Measured properties

[measured] Ag8GeS6 (argyrodite, directly measured, below X-ray density, 298 K): density = 6.21 g/cm³
[measured] Al2O3 (white fused alumina, 99.5% Al2O3): density = 3.97 g/cm³
[measured] KAl3Si3O10(OH)2 (muscovite): density = 2.7 g/cm³
[measured] Ca3Al2O6 (specific gravity): density = 3 g/cm³
[measured] Zn6S5Cl2 (orthorhombic, calculated from X-ray cell): density = 2.657 g/cm³
[measured] C (Fd-3m, diamond, from specific gravity of mineral): density = 3.52 g/cm³
[measured] KSCN (printed as relative density): density = 1.886 g/cm³
[measured] TiC (theoretical density): density = 4.95 g/cm³
[measured] UO2 (uraninite): density = 10.9 g/cm³
[measured] La2(SO4)3(H2O)9: density = 2.85 g/cm³
[measured] GeI4 (cubic, 298 K): density = 4.4 g/cm³
[measured] UO3 (α): density = 8.4 g/cm³